Researchers measured TeO2 (tetragonal, computed from single-crystal elastic constants, along [110]) and found that its Young's modulus is 117.6 GPa.
Researchers measured Cr (bcc, 293 K) and found that its Young's modulus is 290 GPa.
When SiC (ceramic, 1273 K) is measured, the Young's modulus is 392 GPa.
When W (bcc) is measured, the Young's modulus is 411.1 GPa.